Reported measurements

| formula | activation energy of diffusion [eV], lab-measured |
|---|---|
| Cd (P63/mmc, hcp, for Cd) | 0.8 |
| Ag (tracer, very dilute, for Pb, 973 to 1073 K) | 1.6999 |
| KCl (vacancy pair component, for K, 889 to 1020 K) | 2.65 |
| NaCl (from mobility, for Au) | 1.0599 |
| KCl (low-temperature region, BiCl3 surface source, attributed to interstitial Bi3+, for Bi) | 0.63 |
| Si0.88Ge0.12 (for P, 1073 to 1173 K) | 3.11 |
| Ta (activation enthalpy of Snoek relaxation, for O) | 1.1 |
| InSb (for Au, 413 to 783 K) | 0.323 |
| Si (interstitial Cu+, migration barrier, for Cu) | 0.18 |
| Fe (Im-3m, bcc, alpha and delta iron, fit to combined data, for N, 223 to 1743 K) | 0.79577 |
| InP (for Cu) | 0.69 |
| Ag (for Ag) | 1.76 |
| Ti (β, for U, 1188 to 1473 K) | 1.2706 |
| V (for C, 333 to 2108 K) | 1.2052 |
| Ti (β, for C, 1223 to 1423 K) | 2.1 |
| TiAl (γ, 53-56 at.% Al, for Al) | 3.71 |